Laboratory data

formula, source, bond length [Å]
"DyAl (DyAl type, oP16, for Dy-Dy)", lab-measured, 3.28
"Na7K7Be14P14O56(H2O)20 (P321, powder, beryllophosphate-H (BPH), for Na-O)", lab-measured, 2.4
"Sr2CrO4 (Pna21, orthorhombic, unusually short fourth bond, second CrO4 site, for Cr-O)", lab-measured, 1.67
"FePb4Sb6S14 (jamesonite, shortest bond at Sb(I) site, for Sb-S)", lab-measured, 2.41
"Co2P2O7 (α, average, bridging O, for P-O)", lab-measured, 1.57
"ZnO (P63mc, wurtzite, for Zn-O)", lab-measured, 1.99
Ba2CoO4 (for Co-O), lab-measured, 1.78
Te(OH)6 (for Te-O), lab-measured, 1.9